Experimental results

Experiment gives Ca2Mg5Si8O22(OH)2 (C2/m, at 589 nm, tremolite, middle principal value) a refractive index of 1.615.

Experiments find that ZrO2 (at 589 nm) has a refractive index of 2.2.

Experiment gives TbCl3(H2O)6 (at 589.3 nm, monoclinic, middle principal value) a refractive index of 1.58.

Experiment gives Al2O3 (amorphous, film, at 550 nm, deposited at 300 C) a refractive index of 1.62.

Experiment gives As20Ge20S60 (amorphous, film, at 632.8 nm, before light exposure, film under 100 nm thick) a refractive index of 2.35.

Experiment gives ZrO2 (film, tetragonal, visible region, approximate) a refractive index of 2.05.

Experiments find that MgF2 (film, at 5000 nm) has a refractive index of 1.294.

Experiment gives K2S2O6 (at 347.15 nm, trigonal, in the basal plane) a refractive index of 1.4728.

Experiments find that Ba2NaNb5O15 (at 1064.2 nm, orthorhombic, greatest principal value, 298 K) has a refractive index of 2.258.

Experiments find that MgAl2(SO4)4(H2O)22 (at 589 nm, pickeringite, least principal value) has a refractive index of 1.476.

Experiments find that CdTe (at 27950 nm, cubic, point group -43m) has a refractive index of 2.53.

Experiment gives NaTh(NO3)5(H2O)8.5 (at 589 nm, least principal value) a refractive index of 1.483.

Experiments find that MnO (manganosite, green light) has a refractive index of 2.19.

Experiment gives KH2PO4 (in the basal plane) a refractive index of 1.51.

Experiments find that K3Fe(CN)6 (at 687 nm, monoclinic, least principal value) has a refractive index of 1.5591.

Experiment gives K2Ni2(SO4)3 (at 450-650 nm) a refractive index of 1.7.

Experiments find that MgF2 (ceramic, sintered infrared optical material) has a refractive index of 1.34.

Experiments find that Ca2P2O7(H2O)5 (at 589 nm, monoclinic, greatest principal value) has a refractive index of 1.551.

Experiment gives CaLa2Si2O8 (at 589 nm, hexagonal, along c) a refractive index of 1.874.

Experiments find that AgCl (Fm-3m, NaCl type) has a refractive index of 2.1.

Experiments find that LiTaO3 (R3c, at 633 nm, congruent composition, along c) has a refractive index of 2.179.

Experiment gives ZrSiO4 (I41/amd, zircon) a refractive index of 1.96.

Experiment gives AlSb a refractive index of 3.18.

Experiments find that Na0.8Ca0.2Al1.2Si2.8O8 (at 589 nm, plagioclase (oligoclase), natural, An20, greatest principal value) has a refractive index of 1.5463.

Experiments find that SiO2 (amorphous, film, plasma-grown) has a refractive index of 1.46.

Experiments find that ZnS (infrared transparency range) has a refractive index of 2.2.

Experiment gives SiO2 (at 589 nm, deca-dodecasil 3R, mean index, guest-free microporous framework) a refractive index of 1.376.

Experiment gives Ca3Cr2Si3O12 (at 589 nm, uvarovite) a refractive index of 1.87.

Experiments find that Nb0.5Ti0.5 (at 3000 nm, not annealed) has a refractive index of 5.9.

Experiment gives Fe (at 559 nm, 298 K) a refractive index of 3.46.

Experiment gives Hg2OCl (at 589 nm, terlinguaite, biaxial crystal) a refractive index of 2.64.

Experiments find that KH2PO4 (at 550 nm, wavelength approximate, in the basal plane) has a refractive index of 1.51.